Fe2SiO4 (Fd-3m, ringwoodite (γ, spinel), for Fe-O) by measurement -> bond length 2.1 Å
BaAl2Ge2O8 (C2/c, celsian type, mean over coordination polyhedron, for Al-O) by measurement -> bond length 1.7 Å
V3O7 (C2/c, shortest V-O distance, in VO5 polyhedra, for V-O) by measurement -> bond length 1.6 Å
K3Mn(CN)6 (P21/c, MDO2 monoclinic, Mn-C(3), shortest of three, for Mn-C) by measurement -> bond length 2 Å
Si3N4 (P63, β, Si-N1, shorter, for Si-N) by measurement -> bond length 1.7 Å
CuO (tenorite, two of four square-planar bonds, for Cu-O) by measurement -> bond length 1.9 Å
RbCu4S3 (P4/mmm, for Rb-S) by measurement -> bond length 3.4 Å
SmF2 (Fm-3m, fluorite, for Sm-F) by measurement -> bond length 2.5 Å
Fe3O4 (Fd-3m, magnetite, inverse spinel, tetrahedral Fe3+ site, for Fe-O) by measurement -> bond length 1.9 Å
Mg28Ge10O48 (Pbam, Mg(4)-O(6), for Mg-O) by measurement -> bond length 2 Å
Na2ZrF6 (γ, average Zr-F, seven-coordinate Zr, for Zr-F) by measurement -> bond length 2.1 Å
SiO2 (P3221, α-quartz, mean over SiO4 tetrahedron, for Si-O) by measurement -> bond length 1.6 Å
K2SeO4 (Pnma, β-K2SO4 type, normal phase, average over 11 O around K(1), for K-O, 298 K) by measurement -> bond length 3.1 Å
BeSe (F-43m, sphalerite (B3), for Be-Se) by measurement -> bond length 2.2 Å
Ba1.14Mo8O16 (Mo1-O1 capping, distorted cluster, for Mo-O) by measurement -> bond length 2.1 Å
Na0.25La0.75Mg0.25Ti0.75O3 (Pnma, ceramic, orthorhombic perovskite, shortest, site shared by Mg and Ti, for Ti-O) by measurement -> bond length 1.9 Å
Li0.2Co0.8O (average over Co/Li-O bonds, for Co-O) by measurement -> bond length 2.1 Å
Li(N2H5)SO4 (mean over LiO4 tetrahedron, for Li-O) by measurement -> bond length 1.9 Å
Fe2Mo6S8 (P-1, triclinic, mean distance, for Mo-S) by measurement -> bond length 2.5 Å
Mn (γ, for Mn-Mn) by measurement -> bond length 2.6 Å
Na4Cu2S3 (I41/a, tetragonal, for Cu-S) by measurement -> bond length 2.1 Å
CuCl (for Cu-Cl) by measurement -> bond length 2.4 Å
Dy6C2OI9 (P6/m, shortest of several distances, for Dy-I, 293 K) by measurement -> bond length 3 Å
Ca6Si6O17(OH)2 (xonotlite, Ma2bc polytype, average over Ca-O polyhedra, refined structure, for Ca-O) by measurement -> bond length 2.4 Å